Measured properties

Ag (flagged relatively uncertain) was studied experimentally, and its work function equals 4.3 eV.
Cu2O (film, polycrystalline thin film) was studied experimentally, and its work function equals 4.9 eV.
TiO2 ((110) face, stoichiometric surface, annealed in air) was studied experimentally, and its work function equals 4.8 eV.
Nb ((111) face, bcc) was studied experimentally, and its work function equals 3.9 eV.
ThO2 was studied experimentally, and its work function equals 3 eV.
As measured, Cu (film, clean film prepared in ultrahigh vacuum) is found to have a work function of 4.5 eV.
As measured, Bi (polycrystal, flagged as not well substantiated) is found to have a work function of 4.2 eV.
As measured, ThB6 (effective, with Richardson constant 0.5 A/cm2/K2) is found to have a work function of 2.9 eV.
Rh (polycrystal, average over exposed faces, mean of several experiments) was studied experimentally, and its work function equals 4.6 eV.
As measured, Cu (mean of literature values, surface cleanliness less certain) is found to have a work function of 4.5 eV.
Pb (film, film on glass, 300 K) was studied experimentally, and its work function equals 3.8 eV.
As measured, Fe (mean of literature values, surface cleanliness less certain) is found to have a work function of 4.6 eV.
Nb (Im-3m, (001) face, bcc) was studied experimentally, and its work function equals 4 eV.
As measured, Mo ((111) face) is found to have a work function of 4.3 eV.
As measured, Fe is found to have a work function of 4.8 eV.
As measured, Si ((100) face) is found to have a work function of 4.9 eV.
As measured, K (photocathode, photoelectric threshold) is found to have a work function of 2.2 eV.
As measured, Ti is found to have a work function of 4.2 eV.
Cr (bcc) was studied experimentally, and its work function equals 4.6 eV.
As measured, Na (approximate) is found to have a work function of 2.8 eV.
Ag ((111) face) was studied experimentally, and its work function equals 4.7 eV.
Ta (Richardson constant 37 A/cm2K2) was studied experimentally, and its work function equals 4.1 eV.
As measured, Cr is found to have a work function of 4.3 eV.
As measured, Ag (approximate) is found to have a work function of 4.7 eV.
SrRuO3 (film) was studied experimentally, and its work function equals 5.2 eV.
Hf (polycrystal, Richardson value with fitted prefactor) was studied experimentally, and its work function equals 3.6 eV.
As measured, CoSi2 is found to have a work function of 4.4 eV.
Rh was studied experimentally, and its work function equals 5 eV.
As measured, Mn (approximate value) is found to have a work function of 4 eV.
Mo (bcc) was studied experimentally, and its work function equals 4.3 eV.
Pt ((111) face, fcc) was studied experimentally, and its work function equals 5.8 eV.
ZnO ((000-1) face, cleaved at 300 K) was studied experimentally, and its work function equals 5 eV.